Measured properties

formula	melting point (lab-measured) [°C]
NdB66 (YB66 type, incongruent)	2150